Laboratory data

When FeF3 (rhombohedral) is measured, the magnetic order is antiferromagnetic.